Reported measurements

Experiments find that TlCdF3 has a volume thermal expansion coefficient of 49 10⁻⁶/K.
Experiment gives SiO2 (β-quartz, 1000 K) a volume thermal expansion coefficient of -3 10⁻⁶/K.
Experiment gives Ca (three times linear coefficient) a volume thermal expansion coefficient of 66 10⁻⁶/K.
Experiments find that LiBr (fcc, 300 K) has a volume thermal expansion coefficient of 147 10⁻⁶/K.
Experiment gives Cu (fcc) a volume thermal expansion coefficient of 49.2 10⁻⁶/K.
Experiments find that MnTe (P63/mmc, α, NiAs type, approximate peak value near Néel temperature, 300 K) has a volume thermal expansion coefficient of 150 10⁻⁶/K.
Experiment gives V2O3 (R-3c, karelianite (corundum), 300 to 710 K) a volume thermal expansion coefficient of 42.6 10⁻⁶/K.
Experiment gives LiF a volume thermal expansion coefficient of 102 10⁻⁶/K.
Experiment gives Mg2Si2O6 (P21/c, clinoenstatite, mean from room temperature) a volume thermal expansion coefficient of 33.3 10⁻⁶/K.
Experiment gives I2O5 (78 to 195 K) a volume thermal expansion coefficient of 80 10⁻⁶/K.
Experiment gives TiBr4 (range includes transition at -15 C, 253 to 303 K) a volume thermal expansion coefficient of 283 10⁻⁶/K.
Experiment gives Fe2O3 (hematite, 473 K) a volume thermal expansion coefficient of 26.9 10⁻⁶/K.